LuNiAl is a metallic conductor, and has no band gap. What is the band gap of Pt0.5Ni0.5? It has none, as it is a metal.